Measured properties

As measured, CuSiF6(H2O)6 is found to have a Curie temperature of 0.07 K. As measured, La0.5Ba0.5CoO3 (perovskite) is found to have a Curie temperature of 180 K. As measured, Ca2MnReO6 (P21/c, double perovskite) is found to have a Curie temperature of 110 K. Pt2F6 (R-3, LiSbF6 type) was studied experimentally, and its Curie temperature equals 16 K. As measured, Y2Co17 is found to have a Curie temperature of 1189 K. GdNi2H4 was studied experimentally, and its Curie temperature equals 8 K. GdFe5 (P6/mmm, CaCu5 type) was studied experimentally, and its Curie temperature equals 455 K. NpN (NaCl type) was studied experimentally, and its Curie temperature equals 87 K. As measured, GdFeAl (P63/mmc, MgZn2 type) is found to have a Curie temperature of 260 K. As measured, Cu0.2Mn0.2Zn0.6Fe2O4 (oxygen-treated) is found to have a Curie temperature of 339 K. As measured, CoFe2O4 (Fd-3m, spinel, ferrimagnetic ordering temperature) is found to have a Curie temperature of 793 K. SmCoAsO (P4/nmm, polycrystal, approximate; Co moments order, antiferromagnetic at lower temperature) was studied experimentally, and its Curie temperature equals 75 K.